Laboratory data

[measured] GeO2 (amorphous): bulk modulus = 23.9 GPa
[measured] MgSiO3 (high-pressure clinoenstatite, isothermal, uncertainty 26 GPa, 300 K): bulk modulus = 106.9 GPa
[measured] Fe0.905Co0.095 (isothermal, pressure derivative assumed 4): bulk modulus = 171 GPa
[measured] FeCl2: bulk modulus = 35.3 GPa
[measured] In (298 K): bulk modulus = 41 GPa
[measured] (Mg0.4Fe0.6)2SiO4 (Fd-3m, ringwoodite, isothermal, pressure derivative fixed at 4.8): bulk modulus = 203 GPa
[measured] GaAs (F-43m, zincblende): bulk modulus = 78.4 GPa
[measured] CaZrO3 (Pnma, GdFeO3-type perovskite, isothermal, from high-pressure compression): bulk modulus = 154 GPa
[measured] Mg0.94Fe0.06SiO3 (Pbca, orthorhombic pyroxene, adiabatic, 298 K): bulk modulus = 102.3 GPa
[measured] BaF2 (from single-crystal elastic constants, 295 K): bulk modulus = 55.5 GPa
[measured] CaMgSiO4 (Pnma, monticellite (olivine), isothermal, K' fixed at 4, natural crystal with minor Fe, 300 K): bulk modulus = 113 GPa
[measured] AlOOH: bulk modulus = 134 GPa
[measured] MoSi2 (I4/mmm, tetragonal, about 95% dense, 5.966 g/cc, 298 K): bulk modulus = 188.7 GPa
[measured] FeO (Fm-3m, halite, isothermal): bulk modulus = 142 GPa
[measured] YbAl2 (290 K): bulk modulus = 46.7 GPa
[measured] HgTe (2+2-coordinate, high-pressure phase): bulk modulus = 16 GPa